Measurements on SiO1.6 (amorphous, film, photon energy where absorption coefficient is 10^4 cm^-1; rf-sputtered, O/Si ratio approximate (1.5-1.6), optical absorption) yield an optical gap of 4.2 eV. By experiment, one obtains for Ag2Cu2O3 (film, direct, RF magnetron sputtered film) an optical gap of 2.2 eV. By experiment, one obtains for WS2 (monolayer, 1s A exciton peak, exfoliated monolayer on SiO2/Si, reflectance contrast and photoluminescence, 298 K) an optical gap of 2.0 eV. Measurements on BiOIO3 (powder, orthorhombic, indirect, UV-vis diffuse reflectance, 298 K) yield an optical gap of 3.1 eV. Measurements on CdS (film, hexagonal, approximate, typical of MOCVD films) yield an optical gap of 2.4 eV. Measurements on WO3 (amorphous, film, sol-gel film) yield an optical gap of 3.3 eV. By experiment, one obtains for InGaZnO4 (amorphous, film, sputtered film, Tauc plot) an optical gap of 3.7 eV. By experiment, one obtains for CdTe (F-43m, zinc blende) an optical gap of 1.5 eV. Measurements on CuInSe2 (film, absorption edge; film contains small amounts of In-Se secondary phases, optical absorption, 298 K) yield an optical gap of 1.1 eV. Measurements on Ba0.88Ca0.12Zr0.12Ti0.88O3 (ceramic, UV-visible) yield an optical gap of 3.2 eV. Measurements on Sb2Se3 (film, orthorhombic, direct allowed, substrate 500 °C, minor Sb and Se, Tauc plot) yield an optical gap of 1.2 eV. By experiment, one obtains for ZnSe (film, direct, sputtered at 120 W, 351 nm thick, optical absorption Tauc plot) an optical gap of 2.6 eV. By experiment, one obtains for Ga2O3 (C2/m, film, β, single-crystalline (-201) film, 298 K) an optical gap of 5.0 eV. By experiment, one obtains for Yb2O3 (Ia-3, film, C-form, fundamental absorption edge, films 60-400 nm thick, 298 K) an optical gap of 5.3 eV. By experiment, one obtains for SrSnO3 (powder, orthorhombic, UV-Vis reflectance) an optical gap of 3.9 eV. By experiment, one obtains for LiNbO3 (amorphous, film, direct transition, as-grown in Ar(90%)+O2(10%), optical absorption) an optical gap of 4.0 eV.